Experimental results

KI (at 63000 nm, residual-ray band) | measured | reflectance 2.3 %
Fe (at 1030 nm) | measured | reflectance 64.1 %
Cu5FeS4 (bornite, rounded value) | measured | reflectance 18.5 %
MnO(OH) (manganite, white light, natural mineral, mean value) | measured | reflectance 17 %